{"formula": "TiB2 (hexagonal)", "source": "experimental", "linear thermal expansion coefficient [10⁻⁶/K]": 4.6}
{"formula": "Ru (1200 K)", "source": "experimental", "linear thermal expansion coefficient [10⁻⁶/K]": 10}
{"formula": "Pd (Fm-3m, fcc)", "source": "experimental", "linear thermal expansion coefficient [10⁻⁶/K]": 11.2}
{"formula": "NaFe4Sb12 (Im-3, skutterudite, 100 to 300 K)", "source": "experimental", "linear thermal expansion coefficient [10⁻⁶/K]": 11}
{"formula": "Pt0.892Rh0.108 (273 to 983 K)", "source": "experimental", "linear thermal expansion coefficient [10⁻⁶/K]": 10.7}
{"formula": "Si3N4 (amorphous, film, typical passivation layer)", "source": "experimental", "linear thermal expansion coefficient [10⁻⁶/K]": 5}
{"formula": "Al2O3 (ceramic, commercial 99% alumina ceramic, 298 to 1273 K)", "source": "experimental", "linear thermal expansion coefficient [10⁻⁶/K]": 9.2}
{"formula": "Os (293 K)", "source": "experimental", "linear thermal expansion coefficient [10⁻⁶/K]": 4.68}
{"formula": "SiC (298 to 2773 K)", "source": "experimental", "linear thermal expansion coefficient [10⁻⁶/K]": 5.94}
{"formula": "Al(OH)3 (gibbsite, along b, 298 K)", "source": "experimental", "linear thermal expansion coefficient [10⁻⁶/K]": 10.6}
{"formula": "SiO2 (amorphous, IR grade, 173 to 473 K)", "source": "experimental", "linear thermal expansion coefficient [10⁻⁶/K]": 0.39}
{"formula": "AlN (ceramic, 293 to 473 K)", "source": "experimental", "linear thermal expansion coefficient [10⁻⁶/K]": 3.3}
{"formula": "SiO2 (quartz, average value, 293 K)", "source": "experimental", "linear thermal expansion coefficient [10⁻⁶/K]": 12.6}
{"formula": "ZnO (wurtzite, along c)", "source": "experimental", "linear thermal expansion coefficient [10⁻⁶/K]": 3}
{"formula": "La2Ni0.8Co0.2O4 (Ruddlesden-Popper, 1073 K)", "source": "experimental", "linear thermal expansion coefficient [10⁻⁶/K]": 11.3}
{"formula": "Au (Fm-3m, fcc, 273 to 373 K)", "source": "experimental", "linear thermal expansion coefficient [10⁻⁶/K]": 14.3}
{"formula": "Mn (slope at 0 C from quadratic length fit, 273 K)", "source": "experimental", "linear thermal expansion coefficient [10⁻⁶/K]": 21.6}
{"formula": "Pb (commercially pure, 293 K)", "source": "experimental", "linear thermal expansion coefficient [10⁻⁶/K]": 29.3}
{"formula": "Si (298 K)", "source": "experimental", "linear thermal expansion coefficient [10⁻⁶/K]": 2.58}
{"formula": "GaAs (300 K)", "source": "experimental", "linear thermal expansion coefficient [10⁻⁶/K]": 6.174}
{"formula": "GaAs (298 K)", "source": "experimental", "linear thermal expansion coefficient [10⁻⁶/K]": 6}
{"formula": "Zn (along c, 150 K)", "source": "experimental", "linear thermal expansion coefficient [10⁻⁶/K]": 66}
{"formula": "Zn (along c, 293 to 373 K)", "source": "experimental", "linear thermal expansion coefficient [10⁻⁶/K]": 63.9}
{"formula": "Ti (hcp, 273 to 373 K)", "source": "experimental", "linear thermal expansion coefficient [10⁻⁶/K]": 9}